composition & method & thermal conductivity [W/(m K)] \\
\hline
BeO (P63mc, ceramic, wurtzite) & experiment & 250 \\
Mg & experiment & 146.3 \\
Rh (200 K) & experiment & 154 \\
PbS (lattice part, natural undoped sample, 400 K) & experiment & 1.88 \\
SiC (beta, 273 K) & experiment & 202 \\
H2O (ice, 260.21 K) & experiment & 2.35 \\
Pt0.9Ir0.1 (approximate; composition converted from weight percent, 273 K) & experiment & 31 \\
Fe (Armco iron, 99.75% pure, 800 K) & experiment & 42 \\
BaSi2 (293 K) & experiment & 1.55 \\
C (graphite, along a, 300 K) & experiment & 2000 \\
BN (ceramic, hexagonal, hot-pressed, perpendicular to pressing, 573 K) & experiment & 28.9 \\
Al2O3 (R-3c, sapphire, along c, 300 K) & experiment & 35.1 \\
CdSb (polycrystal, doped with 1% Cu, p-type, 298 K) & experiment & 1.83 \\
Mo3Si (8.6% bound Si, 293 K) & experiment & 39.7 \\
ZrC (cubic, 293 K) & experiment & 20.52 \\
ThO2 (ceramic, technical insulator ceramic, not fully dense, 300 K) & experiment & 14 \\